Values from experiment

Task: give the experimental result for GaN (P63mc, wurtzite, to rock-salt structure).
Answer: transition pressure 52.2 GPa

Task: give the experimental result for HgSe (F-43m, zincblende, to distorted zincblende, alternative sequence, 298 K).
Answer: transition pressure 2.1 GPa

Q: What transition pressure has been measured for C60 (fcc, to simple cubic, 298 K)?
A: 0.3 GPa.